Laboratory data

Task: give the experimental result for K.
Answer: Young's modulus 3.52 GPa